The band gap is 2.5 eV for MgYb2S4, 1.8 eV for MgBi2O6, 3.5 eV for MgTe and 4.6 eV for LaMg0.6667Ta0.3333O3.